Reported measurements

composition, source, density [g/cm³]
BaH2 (298 K), experimental, 4.21
"Fe0.944O (Fm-3m, rock-salt)", experimental, 5.725
"C (Fd-3m, polycrystal, diamond, CVD, 298 K)", experimental, 3.5
"Na2SrGeS4 (trigonal, calculated from X-ray cell)", experimental, 2.998
"SiO2 (quartz, from specific gravity)", experimental, 2.66
AuCl (293 K), experimental, 7.8
"Ag8GeS6 (argyrodite, orthorhombic, natural mineral, may contain Sn)", experimental, 6.29
"CaFeSbAs2O7 (I41/a, stenhuggarite, measured specific gravity)", experimental, 4.63
"TlS (I4/mcm, tetragonal)", experimental, 7.62
"Li7Sn3 (P21/m, monoclinic)", experimental, 3.67
PuB6 (cubic), experimental, 7.249
TiO2 (tetragonal), experimental, 4.19
"CuFeO2 (delafossite, synthetic)", experimental, 5.52
"KAlSiO4 (kalsilite, hexagonal, 298 K)", experimental, 2.617
NH4VO3 (orthorhombic), experimental, 2.33
Cu2CdSiS4 (orthorhombic), experimental, 4.27
"KCl (sylvite, printed as specific gravity of mineral)", experimental, 2
"MgO (Fm-3m, periclase, from cell volume)", experimental, 3.585
AlAsO4(H2O)2 (calculated from lattice parameters), experimental, 3.06
"Na6(SO4)2FCl (Fm-3m, sulphohalite, calculated from unit cell)", experimental, 2.505
"NaIO4(H2O)3 (trigonal, 291 K)", experimental, 3.219
"CuFeS2 (chalcopyrite, average for mineral)", experimental, 4.2
"Al2O3 (polycrystal, FP alumina fiber)", experimental, 3.95
CuSeO3(H2O)2 (chalcomenite), experimental, 3.35
"PbO (tetragonal, after shock compression)", experimental, 9.43
Sb2Tl7 (Im-3m), experimental, 10.67
"Ba19Cl4Ga6Si12O42S8 (orthorhombic, calculated from X-ray cell)", experimental, 4.362
"Cu3VS4 (P-43m, sulvanite, calculated from unit cell)", experimental, 3.92
"Ta2O5 (orthorhombic, theoretical density)", experimental, 8.02
"Be3Al2Si6O18 (P6/mcc, beryl, synthetic)", experimental, 2.64
Sn (specific gravity relative to water), experimental, 7.29
Cu2Cl(OH)2 (botallackite), experimental, 3.6